Experimental results

Q: What saturation moment per atom has been measured for CuCr2S4 (Fd-3m, spinel, 4.5 K)?
A: 0.657 μB.

Task: give the experimental result for LiZn0.5Mn1.5O4 (spinel, 4.2 K).
Answer: saturation moment per atom 0.606 μB

Q: What saturation moment per atom has been measured for Ni0.91Sn0.09 (extrapolated to 0 K)?
A: 0.3 μB.

Task: give the experimental result for Pr2Fe2Co12B (powder, extrapolated to 1/H = 0, 295 K).
Answer: saturation moment per atom 1.42 μB